Values from experiment

- Gd (P63/mmc, polycrystal, hcp, residual resistivity subtracted, 295 K): resistivity (measured) 134 μΩ cm
- Rh (around room temperature): resistivity (measured) 4.3 μΩ cm
- Lu (ideal, residual resistivity subtracted, 250 K): resistivity (measured) 45 μΩ cm
- Pb (conductivity, cold pressed, 90 K): resistivity (measured) 6.02 μΩ cm
- C8H2SO4 (conductivity, stage 1, in the basal plane, 300 K): resistivity (measured) 6.25 μΩ cm
- Zr (298 K): resistivity (measured) 40.8 μΩ cm
- Al (fcc, 273 K): resistivity (measured) 2.5 μΩ cm
- Nb (bcc, 298 K): resistivity (measured) 16 μΩ cm
- TiN (film, ion-plated coating, 2-4 um thick): resistivity (measured) 60 μΩ cm
- Nb0.705Sn0.295 (vapour-deposited strip, 0.4 mm thick, 300 K): resistivity (measured) 81 μΩ cm
- Fe (printed as electrical conductivity, 293 K): resistivity (measured) 10 μΩ cm
- W0.970Re0.030 (W-3 wt% Re): resistivity (measured) 9.14 μΩ cm
- Cu0.017Pd0.983 (293 K): resistivity (measured) 12.67 μΩ cm
- Pr (residual resistivity subtracted, 200 K): resistivity (measured) 54 μΩ cm
- Na (273 K): resistivity (measured) 4.74 μΩ cm
- Ni4Mo (polycrystal, long-range ordered, fully ordered, slowly cooled at 1 C/min, 298 K): resistivity (measured) 48 μΩ cm
- Rh (face-centered cubic, 273 K): resistivity (measured) 4.33 μΩ cm
- Fe (cubic, purest metal, from measured resistivity-temperature coefficient product, 273 K): resistivity (measured) 8.9 μΩ cm
- Ni (293 K): resistivity (measured) 7.236 μΩ cm
- Al (293 K): resistivity (measured) 2.826 μΩ cm
- Bi (ideal, residual resistivity subtracted, 250 K): resistivity (measured) 96 μΩ cm
- Cs (293 K): resistivity (measured) 21 μΩ cm
- Co76B12C12 (amorphous, 298 K): resistivity (measured) 162 μΩ cm
- Tb (298 K): resistivity (measured) 114 μΩ cm
- Ni3Mn (disordered fcc, atomically disordered, before neutron irradiation): resistivity (measured) 74 μΩ cm
- Cr2AlC (300 K): resistivity (measured) 74 μΩ cm
- V (bcc): resistivity (measured) 19 μΩ cm
- In (tetragonal, 273 K): resistivity (measured) 8.33 μΩ cm
- Cu (electrolytic, RRR about 110, 293 K): resistivity (measured) 1.68 μΩ cm
- Sn (body-centered tetragonal, 293 K): resistivity (measured) 11.5 μΩ cm
- Ni (electrical conductivity): resistivity (measured) 7.14 μΩ cm
- Cu (conductivity, commercial copper, 298 K): resistivity (measured) 1.7 μΩ cm